Experiment gives Y (standard atomization enthalpy) a cohesive energy of 431 kJ/mol.
Experiments find that Y (enthalpy of atomization at room temperature, 298 K) has a cohesive energy of 423 kJ/mol.
Experiment gives Rb (standard sublimation enthalpy to gaseous atoms) a cohesive energy of 85.8 kJ/mol.
Experiments find that Zn (standard enthalpy of atomization at 25 C, most stable form, 298 K) has a cohesive energy of 131 kJ/mol.
Experiment gives Tb (hexagonal close-packed, sublimation enthalpy, 298 K) a cohesive energy of 395 kJ/mol.
Experiment gives Ba (heat of atomization at 25 C, 298 K) a cohesive energy of 176 kJ/mol.
Experiments find that Hf (heat of atomisation) has a cohesive energy of 619 kJ/mol.
Experiment gives Sn (enthalpy of atomisation at 298 K, from standard state, 298 K) a cohesive energy of 302.1 kJ/mol.
Experiment gives Ni (heat of sublimation at 0 K, 0 K) a cohesive energy of 428 kJ/mol.
Experiments find that Ar (solid, approximate, latent heat of melting plus vaporization) has a cohesive energy of 7.7 kJ/mol.
Experiment gives Yb (standard enthalpy of atomization, 298 K) a cohesive energy of 152.3 kJ/mol.
Experiment gives Au (enthalpy of formation of monatomic gas at 298 K, 298 K) a cohesive energy of 368.8 kJ/mol.
Experiments find that Er (P63/mmc, hcp, sublimation enthalpy at 298 K, 298 K) has a cohesive energy of 317.1 kJ/mol.
Experiment gives La (enthalpy of atomization at 298 K, 298 K) a cohesive energy of 417 kJ/mol.
Experiment gives Zr (standard enthalpy of atomization at 298 K, 298 K) a cohesive energy of 609 kJ/mol.
Experiment gives Rb (Im-3m, bcc) a cohesive energy of 82.9 kJ/mol.
Experiment gives Li (heat of atomization) a cohesive energy of 163.6 kJ/mol.
Experiment gives Rb (sublimation energy at 298 K, 298 K) a cohesive energy of 82 kJ/mol.
Experiments find that Fe (sublimation enthalpy to atoms) has a cohesive energy of 415.5 kJ/mol.
Experiment gives Cr (298 K) a cohesive energy of 396.6 kJ/mol.
Experiments find that Si (heat of atomization at 25 C, 298 K) has a cohesive energy of 439 kJ/mol.
Experiment gives Gd (enthalpy of atomization at 298.15 K, 298.15 K) a cohesive energy of 397.5 kJ/mol.
Experiment gives Re (enthalpy of atomisation at 298 K, 298 K) a cohesive energy of 783 kJ/mol.
Experiment gives As (standard atomisation enthalpy at 298 K, 298 K) a cohesive energy of 302 kJ/mol.
Experiment gives Ru (hcp, heat of atomization at 298 K, 298 K) a cohesive energy of 670 kJ/mol.
Experiments find that Re (sublimation enthalpy at 298 K, 298 K) has a cohesive energy of 774 kJ/mol.
Experiments find that U (enthalpy of atomization at 298 K, from standard state, 298 K) has a cohesive energy of 527 kJ/mol.
Experiment gives S (atomization enthalpy at 298 K, 298 K) a cohesive energy of 277 kJ/mol.
Experiment gives Ru (atomisation enthalpy at 298.15 K, 298 K) a cohesive energy of 642.7 kJ/mol.
Experiments find that Ba (atomisation enthalpy at 298 K, 298 K) has a cohesive energy of 176 kJ/mol.
Experiments find that Mo (bcc, heat of atomization at 298 K, 298 K) has a cohesive energy of 655 kJ/mol.
Experiment gives Pd (enthalpy of atomisation at 298 K, 298 K) a cohesive energy of 376.6 kJ/mol.